Values from experiment

By experiment, one obtains for NiSbS (F1 type, cubic) a unit cell of a = 5.91 Å.
By experiment, one obtains for FeCO3 (R-3c, siderite, about 95% FeCO3) a unit cell of a = 4.72 Å, c = 15.46 Å.
Measurements on Te (298 K) yield a unit cell of a = 4.457 Å, c = 5.929 Å.
Measurements on Mn0.5Pt0.5O2 (powder, orthorhombic CaCl2 type) yield a unit cell of a = 4.382 Å, b = 4.557 Å, c = 3.006 Å.
By experiment, one obtains for BaTiO3 (cubic perovskite, 393 K) a unit cell of a = 4.01 Å.
By experiment, one obtains for CoAsS (cobaltite) a unit cell of a = 5.57 Å.
By experiment, one obtains for ZrTiO4 (Pnab, 298 K) a unit cell of a = 5.036 Å, b = 5.487 Å, c = 4.802 Å.
By experiment, one obtains for Al6Si2O13 (mullite) a unit cell of a = 7.537 Å, b = 7.671 Å, c = 2.878 Å.
Measurements on AgCl (Fm-3m, rock salt) yield a unit cell of a = 5.558 Å.
Measurements on KMnF3 (cubic, 192.4 K) yield a unit cell of a = 4.182 Å.
By experiment, one obtains for Sr6BP5O20 (powder, tetragonal) a unit cell of a = 9.784 Å, c = 19.013 Å.
Measurements on NiCl2 yield a unit cell of a = 3.478 Å, c = 17.41 Å.
Measurements on NH4N3 yield a unit cell of a = 8.948 Å, b = 3.808 Å, c = 8.659 Å.
Measurements on V5Si3 (tetragonal) yield a unit cell of a = 9.428 Å, c = 4.755 Å.
By experiment, one obtains for Na0.995Li0.005V2O5 a unit cell of a = 11.316 Å, b = 3.612 Å, c = 4.803 Å.
By experiment, one obtains for Sr0.7NbO3 (cubic perovskite) a unit cell of a = 3.981 Å.